Task: give the experimental result for U3Ir (incongruent).
Answer: melting point 945 °C

Q: What melting point has been measured for Na2S2O3(H2O)5 (incongruent)?
A: 48 °C.

Q: What melting point has been measured for Ag0.928Cd0.072 (approximate, alloy with melting range)?
A: 930 °C.

Q: What melting point has been measured for EuF2 (Fm-3m, CaF2 type)?
A: 1380 °C.